- In (99.993%, 10 K): thermal conductivity (lab-measured) 450 W/(m K)